Experimental results

K2MnF4 (tetragonal) by measurement -> unit cell a = 4.17 Å, c = 13.26 Å
Na7Np6F31 (R-3) by measurement -> unit cell a = 14.64 Å
Li0.6CoO2 (R-3m, O3 (alpha-NaFeO2 type)) by measurement -> unit cell a = 2.81 Å, c = 14.29 Å
Ca2FeMnO5 (brownmillerite) by measurement -> unit cell a = 5.33 Å, b = 15.39 Å, c = 5.48 Å
TlCl (Pm-3m, CsCl type (B2)) by measurement -> unit cell a = 3.84 Å
In3PS3 (cubic) by measurement -> unit cell a = 10.79 Å
Mn (α, complex cubic, 298 K) by measurement -> unit cell a = 8.91 Å
SnS (B29) by measurement -> unit cell a = 3.99 Å, b = 4.34 Å, c = 11.2 Å
Sm13Zn58 (P63mc, powder, Gd13Zn58 type) by measurement -> unit cell a = 14.4 Å, c = 14.07 Å
K0.84Na0.16Ca4Si8O20F(H2O)8 (P4/mnc, apophyllite) by measurement -> unit cell a = 8.96 Å, c = 15.8 Å
BN (P63/mmc, hexagonal, 300 K) by measurement -> unit cell c = 6.66 Å
Nb0.95W0.05 by measurement -> unit cell a = 3.27 Å
RbHg(SCN)3 (monoclinic) by measurement -> unit cell a = 11.41 Å, b = 4.17 Å, c = 11.1 Å
SrSe (Fm-3m, rock-salt (B1)) by measurement -> unit cell a = 6.23 Å
PbS (Fm-3m, rock salt) by measurement -> unit cell a = 5.9 Å
Cd3P2 (tetragonal) by measurement -> unit cell a = 8.75 Å, c = 12.28 Å